Reported measurements

According to lab measurements, ZrSiO4 (I41/amd, zircon) has a birefringence of 0.062.

In the laboratory, HIO3 (P212121, at 1064 nm, α) shows a birefringence of 0.1371.

According to lab measurements, Al2SiO4F2 (at 589 nm, topaz) has a birefringence of 0.012.

According to lab measurements, CaAl2Si4O12(H2O)6 (levynite) has a birefringence of 0.005.

In the laboratory, C (graphite) shows a birefringence of 0.5.

In the laboratory, ZnCO3 (at 589 nm, smithsonite) shows a birefringence of 0.225.

According to lab measurements, Na3AsS4(H2O)8 (at 589 nm) has a birefringence of 0.006.

According to lab measurements, TiO2 (P42/mnm, at 589 nm, rutile) has a birefringence of 0.29.